Values from experiment

| compound | density [g/cm³], lab-measured |
|---|---|
| KCN | 1.55 |
| Si (Fd-3m) | 2.331 |
| Cu3AsS4 (Pmn21, enargite) | 4.5 |
| KF (cubic, 298 K) | 2.5257 |
| AgBr (298 K) | 6.5 |
| Mn2O3 (specific gravity) | 4.82 |
| BiSe (P-3m1, nevskite, from X-ray cell) | 8.31 |
| CaMgSi2O6 (diopside, monoclinic) | 3.25 |
| AlO(OH) (diaspore, mineral, from specific gravity) | 3.4 |
| NH4Fe(SO4)2(H2O)12 (cubic alum) | 1.713 |
| (H3O)2Cu(UO2)2(SiO4)2(H2O)2 (P-1, cuprosklodowskite) | 3.85 |
| Ca2SiO4 (belite, monoclinic) | 3.28 |